- MgCl2(H2O)6 (C2/m, bischofite, 83 to 290 K): volume thermal expansion coefficient (experimental) 107.2 10⁻⁶/K
- Cs0.89Fe3.9Si3.08Al0.02O10(OH)2 (C2/m, Cs-tetra-ferri-annite, 296 to 708 K): volume thermal expansion coefficient (experimental) 30.9 10⁻⁶/K
- Ag (273 to 1216 K): volume thermal expansion coefficient (experimental) 71.5 10⁻⁶/K
- Fe (α (bcc), ambient pressure): volume thermal expansion coefficient (experimental) 33 10⁻⁶/K
- K (240 K): volume thermal expansion coefficient (experimental) 211 10⁻⁶/K
- KNO2 (mean over range, 195 to 291 K): volume thermal expansion coefficient (experimental) 210 10⁻⁶/K
- Cd (500 K): volume thermal expansion coefficient (experimental) 115.2 10⁻⁶/K
- Pb0.94Cd0.06TiO3 (tetragonal, average below Curie point): volume thermal expansion coefficient (experimental) -24 10⁻⁶/K
- CuBr (293 to 423 K): volume thermal expansion coefficient (experimental) 56 10⁻⁶/K
- Al6Si2O13 (mullite, 293 K): volume thermal expansion coefficient (experimental) 9.5 10⁻⁶/K
- K2SO4 (195 to 294 K): volume thermal expansion coefficient (experimental) 126.4 10⁻⁶/K
- TlBr (293 to 423 K): volume thermal expansion coefficient (experimental) 172 10⁻⁶/K
- Al (298 K): volume thermal expansion coefficient (experimental) 70.5 10⁻⁶/K
- BaSO4 (Pnma, baryte, 195 to 294 K): volume thermal expansion coefficient (experimental) 75 10⁻⁶/K
- La (P63/mmc, α, double close-packed hexagonal, 297 K): volume thermal expansion coefficient (experimental) 36.2 10⁻⁶/K
- HfMg(WO4)3 (Pnma, orthorhombic, above 400 K): volume thermal expansion coefficient (experimental) -3.7 10⁻⁶/K